Reported measurements

Tl (β (bcc)) | experimental | melting point 300 °C